When Sr(Pd0.9Ni0.1)2Ge2 (I4/mmm, polycrystal, ThCr2Si2 type, onset) is measured, the superconducting temperature is 3.2 K.
When La2Mo6Se8 (R-3, Chevrel) is measured, the superconducting temperature is 11.7 K.
Researchers measured Th3Si5 (P6/mmm, C32, originally described as β-ThSi2) and found that its superconducting temperature is 2.41 K.
Researchers measured Th and found that its superconducting temperature is 1.36 K.
When DyBaSrCu3O6.96 (orthorhombic) is measured, the superconducting temperature is 79 K.
When AuIn2 (Fm-3m, C1 (CaF2 type)) is measured, the superconducting temperature is 0.2 K.
When Li0.8Ti2.2O4 is measured, the superconducting temperature is 11.5 K.
When NbC (Fm-3m, NaCl type) is measured, the superconducting temperature is 10.1 K.
When YBa2Cu3O7 (film, nominal oxygen content) is measured, the superconducting temperature is 92 K.
Researchers measured Be5Os and found that its superconducting temperature is 9.2 K.
Researchers measured V (crystalline bulk element, uncharged) and found that its superconducting temperature is 5.4 K.
Researchers measured La1.85Sr0.15CuO4 (ceramic, tetragonal) and found that its superconducting temperature is 39.3 K.